{"formula": "HfO2 (film, monoclinic, 20 nm insulator film)", "source": "measured", "static permittivity": 22.29}
{"formula": "Na2Al2Si3O10(H2O)2 (natrolite)", "source": "measured", "static permittivity": 5.5}
{"formula": "Ba8Li2Nb6O24 (ceramic, hexagonal perovskite, 298 K)", "source": "measured", "static permittivity": 37}
{"formula": "NdGaO3 (orthorhombic, at 1 MHz)", "source": "measured", "static permittivity": 22}
{"formula": "SiO2 (amorphous, film, interconnect inter-level dielectric)", "source": "measured", "static permittivity": 4}
{"formula": "Ba3MgTa2O9 (ceramic, complex perovskite, at microwave frequency, reverse microemulsion powder route)", "source": "measured", "static permittivity": 25.2}
{"formula": "CaCO3 (aragonite, at 400 MHz, along b)", "source": "measured", "static permittivity": 7.68}
{"formula": "FeCO3 (R-3c, siderite)", "source": "measured", "static permittivity": 7.4}